| formula | unit cell, lab-measured |
|---|---|
| C (Fd-3m, diamond, 293 K) | a = 3.568 Å |
| MnFe2O4 (Fd-3m, polycrystal, spinel, 300 K) | a = 8.512 Å |
| CuFe2S3 (isocubanite, cubic) | a = 5.303 Å |
| Rb2Sn2S8 (α, monoclinic) | a = 9.788 Å, b = 9.978 Å, c = 14.36 Å |
| Sm1.2Ba1.8Cu3O7.09 (tetragonal 1-2-3) | a = 3.881 Å, c = 11.654 Å |
| NaLa0.6667Nb2O6F (Fd-3m, pyrochlore) | a = 10.489 Å |
| BaNa2Al4Si4O16 (banalsite, 298 K) | a = 8.5 Å, b = 9.97 Å, c = 16.72 Å |
| NaNO3 (R-3c, soda niter (calcite type), 298 K) | a = 5.07 Å, c = 16.829 Å |
| WO3 (tetragonal, 1223 K) | a = 5.272 Å, c = 3.92 Å |
| CdHg (tetragonal) | a = 3.94 Å, c = 2.916 Å |
| BaFe12O19 (P63/mmc, ceramic, hexagonal, phase within Na0.5Bi0.5TiO3-BaFe12O19 composite, 298 K) | a = 5.9 Å, c = 23.215 Å |
| Tl2Ba2CaCu2O8 (Tl-2212, self-flux grown, nominal oxygen content) | a = 3.85 Å |